Reported measurements

As measured, Na2SnF6 (tetragonal) is found to have a density of 3.6 g/cm³.
As measured, Pb3MnH(AsO3)3 (trigonite) is found to have a density of 6.1 g/cm³.
Tl2LaCl5 (10% Ce-doped) was studied experimentally, and its density equals 5.2 g/cm³.
As measured, TlYbTe2 (monoclinic) is found to have a density of 7.8 g/cm³.